{"formula": "Al4.76Si1.24O9.62 (Pbam, mullite, isotropic average)", "source": "experimental", "Young's modulus [GPa]": 223.3}
{"formula": "Tb", "source": "experimental", "Young's modulus [GPa]": 58}
{"formula": "CaHPO4(H2O)2 (powder, isotropic compact, extrapolated from high pressure to full density)", "source": "experimental", "Young's modulus [GPa]": 63.3}
{"formula": "Ti0.7515Nb0.2085Sn0.0400 (Im-3m, polycrystal, β (bcc), composition converted from wt%)", "source": "experimental", "Young's modulus [GPa]": 62}
{"formula": "W2C", "source": "experimental", "Young's modulus [GPa]": 422}
{"formula": "LiF (polycrystal, 298 K)", "source": "experimental", "Young's modulus [GPa]": 113}
{"formula": "Ta", "source": "experimental", "Young's modulus [GPa]": 196.13}
{"formula": "Al (polycrystal)", "source": "experimental", "Young's modulus [GPa]": 71.5}
{"formula": "Ni (Fm-3m, polycrystal, fcc, 99.97% min purity)", "source": "experimental", "Young's modulus [GPa]": 207}
{"formula": "Si (derived from measured elastic constants, along [111])", "source": "experimental", "Young's modulus [GPa]": 186.5}
{"formula": "SiC (approximate)", "source": "experimental", "Young's modulus [GPa]": 450}
{"formula": "Al2O3", "source": "experimental", "Young's modulus [GPa]": 387}
{"formula": "Al2O3 (ceramic, 99% alumina, bulk density 3.9 g/cm3)", "source": "experimental", "Young's modulus [GPa]": 400}
{"formula": "Pd (Fm-3m, fcc)", "source": "experimental", "Young's modulus [GPa]": 113}
{"formula": "Au (Fm-3m, fcc)", "source": "experimental", "Young's modulus [GPa]": 80.41}
{"formula": "C (amorphous, film, diamond-like carbon, sputtered at 500 C, 100 W, on Al)", "source": "experimental", "Young's modulus [GPa]": 76.2}
{"formula": "Ti (wire)", "source": "experimental", "Young's modulus [GPa]": 117}
{"formula": "TiAl (alloy with 0.5% Cr)", "source": "experimental", "Young's modulus [GPa]": 175}
{"formula": "Ni (electrodeposited)", "source": "experimental", "Young's modulus [GPa]": 215}
{"formula": "Fe40Ni38Mo4B18 (amorphous)", "source": "experimental", "Young's modulus [GPa]": 152}
{"formula": "As", "source": "experimental", "Young's modulus [GPa]": 75.8}
{"formula": "SiO2 (amorphous, silica glass)", "source": "experimental", "Young's modulus [GPa]": 68.9}
{"formula": "Cu0.71Zn0.29 (polycrystal, 70/30 brass, annealed)", "source": "experimental", "Young's modulus [GPa]": 103.4}
{"formula": "Cd (angle as printed, along 90°)", "source": "experimental", "Young's modulus [GPa]": 81.34}
{"formula": "Ni (approximate value)", "source": "experimental", "Young's modulus [GPa]": 210}
{"formula": "Ti (α, 293 K)", "source": "experimental", "Young's modulus [GPa]": 108}
{"formula": "Fe (polycrystal, commercially pure iron)", "source": "experimental", "Young's modulus [GPa]": 205.8}
{"formula": "Cr (whisker, along its axis)", "source": "experimental", "Young's modulus [GPa]": 241}
{"formula": "Si3N4 (ceramic, hot pressed, typical value, 293 K)", "source": "experimental", "Young's modulus [GPa]": 314}
{"formula": "Cu (polycrystal, commercial-purity copper C12300, 477.6 K)", "source": "experimental", "Young's modulus [GPa]": 110}
{"formula": "Al (polycrystal, cast, 99% purity, in tension)", "source": "experimental", "Young's modulus [GPa]": 69}
{"formula": "Al2O3 (ceramic, pressureless-sintered tape, average over loads)", "source": "experimental", "Young's modulus [GPa]": 384}